Reported measurements

- In0.15Ga0.85As (light-hole edge, strained superlattice on GaAs, with GaAs, GaAs's edge is higher): size of the valence band offset (measured) 18 meV
- InP (lattice matched, consensus of measurements, with In0.53Ga0.47As, In0.53Ga0.47As's edge is higher): size of the valence band offset (measured) 340 meV
- In0.15Ga0.85As (light-hole band edge, strained to GaAs, opposite sign to heavy-hole offset, with GaAs): size of the valence band offset (measured) 18 meV
- GaAs (superlattice, extrapolated to zero pressure, low temperature, with Al0.25Ga0.75As, GaAs's edge is higher): size of the valence band offset (measured) 90 meV
- In0.52Al0.48As (lattice-matched, with InP, In0.52Al0.48As's edge is higher): size of the valence band offset (measured) 160 meV
- GaN0.075As0.775P0.15 (strain-free, from modelling hh-lh splitting, with GaP, GaN0.075As0.775P0.15's edge is higher): size of the valence band offset (measured) 120 meV